For lutetium triiodide, the band gap is approximately 4.2 eV. What is the band gap of Ge10Ir4Lu5? It has none, as it is a metal. Lutetium oxide has a band gap of 5.5 eV. For Ir3Lu, the band gap is zero.